| compound | heat of adsorption [kcal/mol], measured |
|---|---|
| Ni ((110) face, initial, low coverage, for H2) | 22 |